Reported measurements

According to lab measurements, EuNi2Ge2 (I4/mmm, CeGa2Al2 (BaAl4) type) has a unit cell of a = 4.14 Å, c = 10.1 Å.

According to lab measurements, CuFe2S3 (cubanite, orthorhombic, Pcmn setting) has a unit cell of a = 6.46 Å, b = 11.12 Å, c = 6.23 Å.

In the laboratory, ZnAl2Te4 (chalcopyrite type) shows a unit cell of c = 12.03 Å.

In the laboratory, KB3O5 (monoclinic) shows a unit cell of a = 9.32 Å, b = 6.65 Å, c = 21.09 Å.

According to lab measurements, Na2Fe5Si8O22(OH)2 (riebeckite) has a unit cell of b = 18.02 Å, c = 5.32 Å.

In the laboratory, MgIn2O4 (Fd-3m, H1_1 (spinel type)) shows a unit cell of a = 8.83 Å.

According to lab measurements, Pu (Fm-3m, fcc) has a unit cell of a = 4.64 Å.

In the laboratory, Na (P63/mmc, A3, low-temperature phase below -237 C) shows a unit cell of a = 3.77 Å, c = 6.15 Å.

In the laboratory, TmRu3B2 (P6/mmm, hexagonal CeCo3B2 type) shows a unit cell of a = 5.45 Å.

According to lab measurements, RhTaO4 (P42/mnm, C4 (rutile) type) has a unit cell of a = 4.69 Å, c = 3.03 Å.

In the laboratory, Ca5F(PO4)3 (H5_7 type) shows a unit cell of a = 9.38 Å, c = 6.89 Å.

According to lab measurements, K10Zn4Ge4S17 (cubic, 153 K) has a unit cell of a = 9.82 Å.